Reported measurements

## Bi2Sr2CaCu2O8 (Bi-2212, approximate; oxygen content not exactly 8)
Measured results
superconducting temperature: 90 K

## GaV
Measured results
superconducting temperature: 7.6 K

## Nb3Sn (Pm-3n, Cr3Si type)
Measured results
superconducting temperature: 18.07 K

## HgBa2CuO4 (oxygen excess delta, optimum Tc)
Measured results
superconducting temperature: 97 K

## Zr (P63/mmc, hP2 Mg type)
Measured results
superconducting temperature: 0.6 K

## NbN (Fm-3m, film, B1, approximate, junction base electrode)
Measured results
superconducting temperature: 16 K

## Nb
Measured results
superconducting temperature: 9.15 K

## Y0.5Sm0.125Eu0.125Gd0.125Dy0.125Ba2Cu3O7 (polycrystal, approximate; oxygen content 7-delta)
Measured results
superconducting temperature: 92 K

## Tl2Ba2Ca2Cu3O10 (zero pressure, nearly optimally doped)
Measured results
superconducting temperature: 129 K

## La2CuO4 (orthorhombic, excess oxygen, hole concentration 0.09, prepared in 1 bar O2)
Measured results
superconducting temperature: 20 K

## La1.875Sr0.125CuO4
Measured results
superconducting temperature: 36 K

## La4Bi3 (I-43d, anti-Th3P4 type, La-rich)
Measured results
superconducting temperature: 0.17 K

## C4KTl1.5 (stage 1 graphite intercalation compound)
Measured results
superconducting temperature: 2.7 K

## TlBa2CaCu2O7 (Tl-1212)
Measured results
superconducting temperature: 103 K

## NdO0.89F0.11FeAs
Measured results
superconducting temperature: 50 K

## V3Al
Measured results
superconducting temperature: 11.8 K